Measured properties

formula, source, linear thermal expansion coefficient [10⁻⁶/K]
"AgI (F-43m, sphalerite, 288 to 324 K)", experimental, -4.1
"Fe0.9018Al0.0982 (5 wt% Al, well-annealed, provisional value, 293 K)", experimental, 10
"GaSb (zincblende, 300 K)", experimental, 6.9
"NaBr (Fm-3m, 300 K)", experimental, 42
Fe (500 K), experimental, 14
Na2Si2O5 (amorphous), experimental, 15
"Si3N4 (ceramic, hot-pressed, 1 wt% magnesia additive, 298 to 1273 K)", experimental, 3.5
HfC, experimental, 6.5
Be (298 to 673 K), experimental, 15
Al (electrodeposited), experimental, 25
"Cu (oxygen-free electronic grade, 298 K)", experimental, 17
"Al2O3 (ceramic, 99% purity, 298 to 1073 K)", experimental, 8
"U (α, along b)", experimental, -3.5
"SiC (ceramic, typical substrate value)", experimental, 3.8
"YBa2Cu3O7 (ceramic, 65% dense, in air, from fit to data, 298 to 400 K)", experimental, 8.2
HfC (293 K), experimental, 6.2
"Al2O3 (ceramic, mean up to the stated temperature)", experimental, 7.6
"GdBaCo2O5 (double perovskite, oxygen content 5+delta)", experimental, 20
"Al2SiO5 (andalusite, along c, 298 to 1273 K)", experimental, 2.4
"Cr2(MoO4)3 (above the phase transition, bulk value in air)", experimental, -9.3
"Fe (α, bcc, 273 to 373 K)", experimental, 12
"Mg (P63/mmc, hcp, along c, 373 to 473 K)", experimental, 29
"Pr0.7Sr0.3Co0.2Mn0.8O3 (perovskite, temperature range not clearly stated)", experimental, 11
"Pu (ε, 753 to 913 K)", experimental, 37
"LaBa0.5Sr0.5Co2O5 (ceramic, A-site ordered double perovskite, tetragonal, oxygen content 5+delta, 303 to 623 K)", experimental, 18
BN (along c), experimental, 41
"TbB6 (mean from 293 K to between 773 and 1073 K, 293 K)", experimental, 7.8
"UO2 (ceramic, typical value, 293 to 1273 K)", experimental, 9
ReO3, experimental, 2.3
MnCr2O4 (298 to 773 K), experimental, 8.6
"AgCuSe (orthorhombic, along c, 295 to 473 K)", experimental, 17
"Nd0.07Y0.93Ca4O(BO3)3 (along X, 298 to 572.5 K)", experimental, 11